- ReB2 (powder, hexagonal): unit cell (experimental) a = 2.9 Å, c = 7.478 Å
- Bi2Pd (β, tetragonal): unit cell (experimental) a = 3.362 Å
- CeCo2NiH4.0 (R-3m, PuNi3 type): unit cell (experimental) a = 4.95 Å, c = 32.52 Å
- CuTeCl (tetragonal): unit cell (experimental) a = 15.63 Å, c = 4.78 Å
- PdGa0.6As0.4 (hexagonal): unit cell (experimental) c = 3.74 Å
- RbCe0.84Bi4.16S8: unit cell (experimental) a = 16.747 Å, b = 4.053 Å, c = 21.753 Å
- BaNb1.5Zr0.25O5.25 (orthorhombic (pseudo-tetragonal)): unit cell (experimental) a = 12.67 Å, b = 12.67 Å, c = 4.017 Å
- TiC0.921 (1121 K): unit cell (experimental) a = 4.345 Å
- LiLaNb2O7 (I4/mmm, Dion-Jacobson): unit cell (experimental) a = 3.88 Å, c = 20.36 Å
- Co2Ta (P63/mmc, C36): unit cell (experimental) a = 4.747 Å, c = 15.47 Å
- Cu2Sb (tP6): unit cell (experimental) a = 4 Å
- TiAl (γ): unit cell (experimental) a = 3.997 Å, c = 4.081 Å
- Sr2MnO4 (I4/mmm, β, K2NiF4 type): unit cell (experimental) a = 3.787 Å, c = 12.496 Å
- CoO (Fm-3m, rock salt): unit cell (experimental) a = 4.263 Å
- BeCl2 (α' (orthorhombic, SiS2 type)): unit cell (experimental) a = 9.86 Å, b = 5.36 Å
- Li2CdSiO4 (orthorhombic): unit cell (experimental) a = 6.479 Å, b = 10.715 Å, c = 5.119 Å